In the laboratory, Os (polycrystal, at 886 nm) shows a refractive index of 2.5.
In the laboratory, CsBr (at 4300 nm) shows a refractive index of 1.7.
According to lab measurements, Te (at 4000 nm, in the basal plane) has a refractive index of 5.
According to lab measurements, CaAl2(Al2Si2O10)(OH)2 (at 589 nm, margarite, single mean value for anisotropic crystal) has a refractive index of 1.6.
In the laboratory, KAl3Si3O10(OH)2 (at 589 nm, muscovite, middle principal value) shows a refractive index of 1.6.
In the laboratory, KNbO3 (at 633 nm, least principal value) shows a refractive index of 2.2.
According to lab measurements, SbNbO4 (at 589 nm, stibiocolumbite, greatest principal value) has a refractive index of 2.5.
In the laboratory, SiO2 (α-tridymite, single value) shows a refractive index of 1.5.
In the laboratory, CaF2 (film, at 600 nm, e-beam evaporated film) shows a refractive index of 1.4.
In the laboratory, LiNbO3 (at 576 nm, along c) shows a refractive index of 2.2.
According to lab measurements, ZnSe (at 9000 nm) has a refractive index of 2.4.
According to lab measurements, Ca(NO3)2(H2O)4 (P21/c, at 589 nm, monoclinic, least principal value) has a refractive index of 1.5.
In the laboratory, Al2O3 (at 3800 nm, sapphire, birefringent) shows a refractive index of 1.7.
In the laboratory, MgO (average index) shows a refractive index of 1.7.
According to lab measurements, CaAl2O4(H2O)7 (at 589 nm, in the basal plane) has a refractive index of 1.5.
In the laboratory, Ge (mid-infrared, 3-5 um band) shows a refractive index of 4.